Experimental results

MgCu2 (Fd-3m, MgCu2 type, for Mg-Cu) by measurement -> bond length 2.92 Å
KBr (for K-Br, 80 K) by measurement -> bond length 3.26 Å